Values from experiment

Pr (Fm-3m, β, fcc, 298 K) | measured | unit cell a = 5.161 Å
Li2ZnSnS4 (pseudo-merohedrally twinned crystal) | measured | unit cell a = 6.373 Å, b = 6.729 Å, c = 7.962 Å
PdO (P42/mmc, tetragonal) | measured | unit cell a = 3.043 Å
UAlNiH2.5 (P-62m, Fe2P type) | measured | unit cell a = 7.182 Å, c = 4.012 Å
Sr(Mn0.5Re0.5)O3 ((NH4)3FeF6 type) | measured | unit cell a = 8.01 Å
LiB3O5 | measured | unit cell b = 7.379 Å
CuGaO2 (rhombohedral) | measured | unit cell c = 17.09 Å
MnO2 (P42/mnm, powder, pyrolusite) | measured | unit cell a = 4.38 Å, c = 2.85 Å
Cu5Zn8 (γ-brass) | measured | unit cell a = 8.84 Å
CsGaTiO4 (powder, ABW type, Imma setting) | measured | unit cell a = 9.147 Å, b = 5.776 Å, c = 9.934 Å
K3Bi (Fm-3m, BiF3 type) | measured | unit cell a = 8.805 Å
BaSn0.65Pb2.35 (R-3m, BaPb3 type) | measured | unit cell a = 7.288 Å, c = 25.406 Å
AsI3 (R-3, trigonal, D0_5 type) | measured | unit cell a = 7.19 Å, c = 21.36 Å
RbZn4Ga5S12 (hexagonal setting, rhombohedral, along c) | measured | unit cell c = 9.115 Å
CaPr2S4 (I-43d, Th3P4 type) | measured | unit cell a = 8.578 Å
GdFe2Ge2 (I4/mmm, powder, ThCr2Si2 type) | measured | unit cell a = 3.986 Å
CdGa3InSe7 (tetragonal) | measured | unit cell a = 9.36 Å, c = 6.25 Å
GdGaSe3 (orthorhombic) | measured | unit cell a = 16.05 Å, b = 7.1 Å, c = 3.89 Å
Mn (α, cubic) | measured | unit cell a = 8.894 Å
NpO2 | measured | unit cell a = 5.436 Å
Fe3Ge (P63/mmc, powder, DO19 (Ni3Sn type)) | measured | unit cell a = 5.174 Å, c = 4.222 Å
Th7Fe3 (hexagonal, Th7Co3 type) | measured | unit cell a = 9.85 Å, c = 6.15 Å
CaCl2 (orthorhombic) | measured | unit cell a = 6.24 Å, b = 6.43 Å, c = 4.2 Å
PuAs (fcc) | measured | unit cell a = 5.855 Å